| compound | band gap [eV], measured |
|---|---|
| Ba0.03Sr0.97TiO3 (thermal gap, extrapolated to 0 K from 800-1100 C data, conductivity minimum vs 1/T, 0 K) | 3.35 |
| Si (bulk silicon) | 1.12 |
| PbS (77 K) | 0.31 |
| VO2 (low-temperature semiconducting, approximate, photoconductivity onset, 150 K) | 0.5 |
| SrS (Fm-3m, rock salt, indirect) | 4.3 |
| In0.31Ga0.69As0.25P0.75 (polycrystal, 1e+17 carriers per cm³, direct, n-type Te-doped, cathodoluminescence, 300 K) | 1.81 |
| HgS (cinnabar) | 2.0 |
| H2Ti4O9 (powder) | 3.54 |
| ZnSnSb2 (I-42d, chalcopyrite) | 0.3 |
| CaF2 (Fm-3m, fluorite, approximate value) | 12.0 |
| Ga0.43In0.57As (layer lattice-matched to InP) | 0.73 |
| CdS (hexagonal) | 2.47 |
| Ga2Te3 (defect zincblende) | 1.35 |
| ZnGa2Te4 (I-4, defect chalcopyrite, structure assignment uncertain, 298 K) | 1.35 |
| SiC (β (cubic, 3C)) | 2.3 |
| Ga0.83Al0.17As (film, direct, reflectivity, 300 K) | 1.67 |
| P (violet-P11, EELS) | 2.1 |
| GaSe (low temperature, exciton energy plus binding energy, exciton spectroscopy) | 2.13 |
| Hg2TeBr3 | 2.03 |
| Si (monocrystalline and multicrystalline) | 1.12 |
| CuInSe2 (chalcopyrite, direct, approximate value) | 1.0 |
| Pb3O4 (diffuse reflectance spectroscopy) | 2.1 |
| K2Sn2S5 | 2.36 |
| NiO (film, sol-gel film sintered at 700 °C) | 3.47 |
| Sm2Ti2S2O5 | 2.0 |
| Nd2S3 (I-43d, γ, Th3P4-defect structure) | 2.5 |
| SiO2 (amorphous, approximate, 298 K) | 9.0 |
| GaAs (direct, from emission photon energy) | 1.42 |
| Si (cubic) | 1.11 |
| Hg0.7Cd0.3Te | 0.25 |
| CdTe (band-to-band transition, high purity n-type, liquid helium temperature, photoluminescence, 4 K) | 1.61 |
| InSe | 1.26 |